Researchers measured PbCl2 (273 K) and found that its heat capacity is 75.67 J/(mol K).